Values from experiment

| composition | superconducting temperature [K], measured |
|---|---|
| SrNi2Ge2 (I4/mmm, ThCr2Si2 type) | 0.92 |
| NbTaTiZrFe (Im-3m, bcc) | 6.9 |